Experimental results

BeS (298 K) was studied experimentally, and its standard entropy equals 37 J/(mol K). As measured, Cu0.75Fe2.25O4 is found to have a standard entropy of 151.5 J/(mol K).